Laboratory data

Q: What resistivity has been measured for Nb3Al (1233 K)?
A: 141 μΩ cm.

Q: What resistivity has been measured for W (bulk)?
A: 5.5 μΩ cm.

Task: give the experimental result for Mg (technically pure, 293 K).
Answer: resistivity 4.5 μΩ cm

Q: What resistivity has been measured for Mn (polycrystal, 500 K)?
A: 149 μΩ cm.

Task: give the experimental result for Pt (bulk value).
Answer: resistivity 10 μΩ cm

Q: What resistivity has been measured for Au (native mineral, average value)?
A: 2.4 μΩ cm.

Q: What resistivity has been measured for U (polycrystal, α, 99.86% pure, rolled strip annealed at 800 °C then 8 h at 600 °C, 203 K)?
A: 22 μΩ cm.

Task: give the experimental result for Cu (polycrystal, annealed untinned electrical-grade wire, 293 K).
Answer: resistivity 1.8 μΩ cm